Experimental results

Task: give the experimental result for AlN (ceramic, sintered with 5% YF3, yttrium aluminate second phase).
Answer: thermal conductivity 185 W/(m K)

Task: give the experimental result for Bi2Se3 (lattice part, 300 K).
Answer: thermal conductivity 1.8 W/(m K)

Task: give the experimental result for In2Se3 (α, 300 K).
Answer: thermal conductivity 1.05 W/(m K)

Task: give the experimental result for Ar (solid, free-standing crystal, 71 K).
Answer: thermal conductivity 0.29 W/(m K)